formula & method & defect level below the conduction band [meV] \\
\hline
GaP (electron trap, nearest-neighbour associate, derived from exciton localisation energy, for Mg(Ga)-O(P) associate) & experiment & 143 \\
Si (double donor, singly ionized (+/2+), ground state 1s(A1), isolated tetrahedral site, for S) & experiment & 613.5 \\
ZnSe (shallow donor, Se site, for Cl) & experiment & 26 \\
Si (donor, substitutional, at liquid-helium temperature, for Bi) & experiment & 71 \\
Si (donor, neutral, ground state 1s(A1), isolated tetrahedral site, for Sb, 10 K) & experiment & 42.77 \\
GaAs (shallow donor, for Si) & experiment & 5.84 \\
InP (acceptor, charge state assignment disputed, for Yb) & experiment & 30 \\
Si (for S) & experiment & 320 \\
Si (donor, excited state 2p0, for Sb) & experiment & 11.6 \\
Al0.2Ga0.3In0.5P (donor, for Se) & experiment & 95 \\
CdS (interstitial donor, for Na) & experiment & 31.5 \\
SiC (6H, donor, cubic sites, two not resolved, for N) & experiment & 125 \\
Si (donor, ground state 1s(A1), for As) & experiment & 53.7 \\
Ge (acceptor, n-type, approximate, for Mn) & experiment & 390 \\
Si (donor ionisation energy, for As) & experiment & 54 \\
Ga2O3 (C2/m, β, donor, donor density 1.3e17 cm-3, CZ bulk, for Si) & experiment & 30 \\
Si (donor, ground-state ionization energy, for Sb) & experiment & 39 \\
Si (double donor, singly ionized state (+/2+), ground state, for oxygen thermal donor TDD3) & experiment & 143.8 \\
SiC (F-43m, 3C, donor, 1s(A1) ground state, for N) & experiment & 54.2 \\
GaP (donor, donor concentration 3.5e18 cm-3, for S) & experiment & 76 \\
CdTe (film, donor, substitutional, n-type conducting film, for In, 1.6 K) & experiment & 14.8 \\
CuInS2 (donor, for S vacancy) & experiment & 35 \\
ZnO (donor, for H) & experiment & 37 \\
GaN (film, shallow donor, 4/3 of measured 1s to n=2 separation, for Si, 15 K) & experiment & 28.8 \\
GaAs (shallow donor, for S) & experiment & 6.1 \\
CuInTe2 (donor, n-type sample annealed in In, for In on Cu site) & experiment & 58 \\
Si (donor, 1s(A1) ground state, for As) & experiment & 53.51 \\
Si (donor, 1S ground state, lowest valley-orbit level, for Sb) & experiment & 42.7 \\
Si (donor, neutral pair, for S pair) & experiment & 187.7 \\
SiC (P63mc, 4H, acceptor, isolated V on Si site, ionization energy, for V) & experiment & 806 \\
GaAs (donor, optical activation energy, slightly doped, for Te) & experiment & 5.2 \\
Ge (single donor, for O-Li complex, 6 K) & experiment & 10.47 \\